Experimental results

compound & method & linear thermal expansion coefficient [10⁻⁶/K] \\
\hline
BaTiO3 (rhombohedral, 113 to 174 K) & experiment & 8.8 \\
Ti (P63/mmc, hcp, along c) & experiment & 13.37 \\
NbBe12 (polycrystal, 300 to 589 K) & experiment & 12.1 \\
W (well annealed, 1300 K) & experiment & 5.19 \\